Task: give the experimental result for Fe (Im-3m, bcc, 298 K).
Answer: elastic constant C11 228 GPa

Task: give the experimental result for H2O (hexagonal ice).
Answer: elastic constant C11 13.33 GPa

Q: What elastic constant C11 has been measured for Pd (fcc, 0 K)?
A: 234.1 GPa.

Task: give the experimental result for PbSe (cubic, 195.8 K).
Answer: elastic constant C11 133.7 GPa

Task: give the experimental result for KH2PO4 (tetragonal (-42m)).
Answer: elastic constant C11 74 GPa

Task: give the experimental result for RbCl (Fm-3m, rocksalt).
Answer: elastic constant C11 36.4 GPa

Task: give the experimental result for In (tetragonal, 293 K).
Answer: elastic constant C11 44.5 GPa

Task: give the experimental result for MgAl2O4 (Fd-3m, spinel, 298 K).
Answer: elastic constant C11 282.9 GPa